Measured properties

## Pu2Si3 (P6/mmm, pseudo-AlB2 type, silicon vacancies on AlB2-type lattice, for Si-Si)
Measured results
bond length: 2.24 Å

## CsCoF3 (M-F within face-sharing octahedra, for Co-F)
Measured results
bond length: 2.061 Å